Laboratory data

By experiment, one obtains for FeSi2 (β, relative to alpha-Fe; Fe site with 0.44 mm/s splitting, for Fe) an isomer shift of 0.03 mm/s.
By experiment, one obtains for Zn2SnO4 (inverse spinel, centre shift including second-order Doppler shift, relative to wurtzite ZnO, site 1 of 3, for Zn) an isomer shift of -0.015 mm/s.
By experiment, one obtains for Te (relative to I-125 in Cu source, for Te) an isomer shift of 0.5 mm/s.
By experiment, one obtains for EuPt2 (153Eu 103-keV transition, relative to Eu2O3, for Eu, 4.2 K) an isomer shift of 10 mm/s.
Measurements on Li2.99Ti2.83Fe0.13O7 (Pnma, ramsdellite, vs alpha-Fe; octahedral Fe(II), 19% subspectrum; electrochemically lithiated, for Fe) yield an isomer shift of 0.99 mm/s.
By experiment, one obtains for SnS (relative to SnO2, for Sn) an isomer shift of 3.4 mm/s.
By experiment, one obtains for Cu2FeSnS4 (relative to BaSnO3 source, for Sn) an isomer shift of 1.5 mm/s.
By experiment, one obtains for Sn0.1Ge0.9Te (relative to CaSnO3, for Sn, 298 K) an isomer shift of 3 mm/s.
By experiment, one obtains for CsN3 (relative to BaAl4, corrected for zero-point motion, for Cs, 4.2 K) an isomer shift of -0.26 mm/s.
Measurements on Fe3(PO4)2(H2O)4 (relative to iron metal, Fe site 2, for Fe, 4.2 K) yield an isomer shift of 1.2 mm/s.
Measurements on EuPd2 (against Eu2O3, for Eu, 4.2 K) yield an isomer shift of -9.5 mm/s.
Measurements on EuCoO3 (powder, vs EuF3, for Eu, 298 K) yield an isomer shift of 0.73 mm/s.